formula	bond length (measured) [Å]
HfS3 (P21/m, ZrSe3 type, monoclinic, shortest metal-anion distance, for Hf-S)	2.588
CrO3 (terminal O, for Cr-O)	1.6
TiAl3 (I4/mmm, TiAl3 type (D0_22), for Ti-Al)	2.71
CrF2 (shortest of three distinct Cr-F distances, for Cr-F)	1.98
MoS2 (monolayer, hexagonal (semiconducting), for Mo-S)	2.4
AgCN (for C-N)	1.16
LiDy(PO3)4 (C2/c, shortest P-O, non-bridging oxygen, for P-O, 298 K)	1.484
V1.924Cr0.076O3 (corundum, shortest V-V, across shared octahedral face, paramagnetic insulating phase, for V-V, along c, 298 K)	2.75